Take the band gap of strontium pyrotantalate (Sr2Ta2O7) to be around 4.6 eV. Yttrium titanium oxysulfide (Y2Ti2O5S2) has a 1.9 eV band gap.